- Fe (γ, for Be, 1373 to 1623 K): activation energy of diffusion (lab-measured) 256 kJ/mol
- SiO2 (amorphous, vitreous silica, molecular diffusion, D = D'T exp(-Q/RT), for Ar): activation energy of diffusion (lab-measured) 111 kJ/mol
- Nb31Co69 (Fd-3m, C15 Laves, for Nb): activation energy of diffusion (lab-measured) 292 kJ/mol
- Ti (polycrystal, β, first term (Q1) of two-exponential fit, for Nb, 1273 to 1923 K): activation energy of diffusion (lab-measured) 306 kJ/mol
- Si (diamond cubic, for Si, 1200 to 1650 K): activation energy of diffusion (lab-measured) 483 kJ/mol
- Te (for Hg, 640 to 700 K): activation energy of diffusion (lab-measured) 78 kJ/mol
- Fe (Fm-3m, austenite, for C): activation energy of diffusion (lab-measured) 131 kJ/mol
- UO2 (for O): activation energy of diffusion (lab-measured) 151 kJ/mol
- SrFeO3 (ceramic, chemical diffusion, oxygen-deficient (3-x), for O, 1063 to 1253 K): activation energy of diffusion (lab-measured) 110 kJ/mol
- Al (dilute, for Cu): activation energy of diffusion (lab-measured) 136 kJ/mol
- C (for C, 2268 to 2620 K): activation energy of diffusion (lab-measured) 682 kJ/mol
- Ag (Fm-3m, fcc, for Ag): activation energy of diffusion (lab-measured) 185 kJ/mol
- Cu (for Zn, 878 to 1322 K): activation energy of diffusion (lab-measured) 191 kJ/mol
- SiO2 (amorphous, fused silica, molecular oxygen permeation, for O2, 1223 to 1373 K): activation energy of diffusion (lab-measured) 113 kJ/mol
- Fe (Im-3m, α, bcc, paramagnetic range, for W): activation energy of diffusion (lab-measured) 231 kJ/mol
- Na (for Na): activation energy of diffusion (lab-measured) 42 kJ/mol